Measured properties

| formula | heat capacity [J/(mol K)], measured |
|---|---|
| V2O4 (alpha, 298 K) | 117 |
| Bi (273 K) | 25 |
| CsCl (Pm-3m, B2, 298 K) | 53 |
| MgO (microcrystal, 298 K) | 37 |